[measured] ZnSe (direct, 300 K): band gap = 2.7 eV